When TlTbSe2 (R-3m, α-NaFeO2 type) is measured, the unit cell is a = 4.21 Å, c = 23.13 Å.
Researchers measured Pu (Fm-3m, δ, 593 K) and found that its unit cell is a = 4.637 Å.
Researchers measured LaSb0.2Te1.8 (orthorhombic) and found that its unit cell is a = 4.503 Å, b = 4.451 Å, c = 9.168 Å.
When Th7S12 (hexagonal) is measured, the unit cell is a = 11.063 Å, c = 3.991 Å.
When Al71Ni16Co13 (decagonal quasicrystal, S1 superstructure, period along tenfold axis, rounded, along c) is measured, the unit cell is c = 8 Å.
When Cd2.85Mg0.15(PO4)2 (β-Zn3(PO4)2 type) is measured, the unit cell is a = 9.156 Å, b = 10.304 Å, c = 8.274 Å.
When Rh(NH3)5Cl3 is measured, the unit cell is c = 6.751 Å.
When BCN (powder, hexagonal, sample 1 of 3) is measured, the unit cell is a = 2.506 Å, c = 6.715 Å.